Laboratory data

compound	ferroelectric Curie temperature (experimental) [°C]
Ba0.25Sr0.75Nb2O6 (tungsten bronze)	50
PbZr0.57Ti0.43O3 (ceramic, sintered in oxygen)	379